composition	elastic constant C12 (experimental) [GPa]
Mn0.45Zn0.50Fe2.05O4 (298 K)	142